Experimental results

ZrN (fcc) by measurement -> superconducting temperature -264 °C